- Rb2Fe0.02Co0.98F4: Néel temperature (experimental) 102 K
- Cs2CoCl4 (long-range magnetic ordering temperature): Néel temperature (experimental) 0.222 K
- MnGeO3 (R-3, ilmenite): Néel temperature (experimental) 94 K
- BaFe2As2: Néel temperature (experimental) 140 K
- LaMnO3 (monoclinic, stoichiometric): Néel temperature (experimental) 141 K
- HoB2C2 (P4/mbm, onset of incommensurate antiferromagnetic order; further transition at 5 K): Néel temperature (experimental) 5.9 K
- YbPtSb (F-43m, half-Heusler MgAgAs type): Néel temperature (experimental) 0.34 K
- PrVO3 (P21/c, monoclinic P21/b): Néel temperature (experimental) 140 K
- YFeO3 (orthorhombic distorted perovskite, canted antiferromagnet, printed as Curie temperature): Néel temperature (experimental) 643 K
- DyCr0.92Al0.08O3 (Cr sublattice ordering, TN1): Néel temperature (experimental) 112 K
- GdBa2Cu3O7 (rare-earth sublattice ordering, for Gd): Néel temperature (experimental) 2.6 K
- Ca2RuO4 (Pbca, S-Pbca): Néel temperature (experimental) 113 K
- MnCl2(H2O)2 (C2/m): Néel temperature (experimental) 6.8 K
- Nd (α, hexagonal sites): Néel temperature (experimental) 19.9 K
- SrFe2As2: Néel temperature (experimental) 200 K
- Cr1.85Fe0.15Al: Néel temperature (experimental) 310 K